Experimental results

composition, source, Vickers hardness [kgf/mm²]
"NaBr (Fm-3m, NaCl type)", experimental, 13